Some typical values of the forbidden gap are 3.04 eV for copper zinc silicon sulfide (Cu₂ZnSiS₄), 2.2 eV for tin(IV) sulfide, 2.72 eV for Cs₂HgSn₃S₈ and 3.61 eV for SrCdSiS₄.